The valence and conduction bands of NaLa(WO₄)₂ are separated by around 4.07 eV. What is the band gap of pentatungsten trisilicide? It has none, as it is a metal.